Experimental results

MnWO4 (P2/c, at 470 nm, hübnerite, lower of two polarisations) | lab-measured | reflectance 14.85 %
Pb14As6S23 (at 584 nm, jordanite, natural mineral, greatest principal value) | lab-measured | reflectance 39.1 %
Ag4Pd3Te4 (at 640 nm, sopcheite, R2 of anisotropic polished section) | lab-measured | reflectance 45.6 %
Fe3O4 (Fd-3m, at 589 nm, magnetite) | lab-measured | reflectance 20.3 %
Au (at 4830 nm) | lab-measured | reflectance 97.2 %
Ag (film, at 220 nm, normal incidence, mirror coating) | lab-measured | reflectance 28 %
Cu2O (Pn-3m, at 1000 nm, cuprite, natural mineral, polished section, mean value) | lab-measured | reflectance 20.7 %
Ni (at 600 nm, electrolytic, polished) | lab-measured | reflectance 64.9 %
Cu3AsS4 (Pmn21, at 700 nm, enargite, R2, maximum, polarised) | lab-measured | reflectance 30.3 %
K3Na(SO4)2 (at 22000 nm, in the basal plane) | lab-measured | reflectance 3.3 %
PtSb2 (geversite, natural mineral, in air) | lab-measured | reflectance 65 %
AgPbSbS3 (P21/c, at 580 nm, freieslebenite, R2, higher reflectance of anisotropic section) | lab-measured | reflectance 41.4 %
Mo (film, at 10600 nm, laser-deposited film on Cu, relative to Au mirror) | lab-measured | reflectance 93 %
Fe (at 253.7 nm, electrolytic iron, cold rolled and thermally etched, in vacuum, 1252 K) | lab-measured | reflectance 51 %
CaWO4 (I41/a, at 600 nm, scheelite) | lab-measured | reflectance 11 %
Pb3Sb8S15 (C2/c, at 640 nm, fülöppite, R1, lower polarised reflectance) | lab-measured | reflectance 28.4 %